- Ag2S (argentite): melting point (experimental) 845 °C
- Y5Si4 (congruent): melting point (experimental) 1840 °C
- Ag3SbS3 (trigonal): melting point (experimental) 486 °C
- Fe2Cl6(H2O)5 (congruent, hydrate in the salt-water system): melting point (experimental) 56 °C
- Hg3TeBr4 (orthorhombic, incongruent): melting point (experimental) 283 °C
- LiNO2(H2O): melting point (experimental) 100 °C
- Nb: melting point (experimental) 2460 °C
- Cu4NiGe2S7 (monoclinic, incongruent): melting point (experimental) 886 °C
- Os: melting point (experimental) 3025 °C
- YbBr2 (Pnnm, CaCl2 type): melting point (experimental) 673 °C
- CsI (Tl-doped): melting point (experimental) 621 °C
- W5Si3 (tetragonal): melting point (experimental) 2350 °C
- Nb: melting point (experimental) 2495 °C
- Al(PO3)3: melting point (experimental) 1537 °C
- NaBeF3: melting point (experimental) 372 °C
- CrBr2: melting point (experimental) 844 °C
- Ag8SnSe6 (incongruent, peritectic decomposition): melting point (experimental) 735 °C
- Mo6Co7 (R-3m, W6Fe7 type (D8_5), incongruent, peritectic): melting point (experimental) 1485 °C
- GaAs (F-43m, zincblende, with loss of As vapour): melting point (experimental) 1238 °C
- SeO2 (in sealed tube): melting point (experimental) 340 °C
- Cs2Hg6S7 (tetragonal, congruent): melting point (experimental) 556 °C
- UO2 (Fm-3m, fluorite, stoichiometric, congruent): melting point (experimental) 2865 °C
- LaCu (incongruent): melting point (experimental) 551 °C
- FeNbP (congruent): melting point (experimental) 1820 °C
- InCl3 (monoclinic): melting point (experimental) 586 °C
- TiAl: melting point (experimental) 1520 °C
- Na2CO3(H2O)10: melting point (experimental) 34.4 °C
- Li3ZrF7 (β): melting point (experimental) 640 °C
- KHF2: melting point (experimental) 238.8 °C
- CoU (incongruent): melting point (experimental) 805 °C
- CaLi2: melting point (experimental) 230 °C
- NdB6 (approximate): melting point (experimental) 2600 °C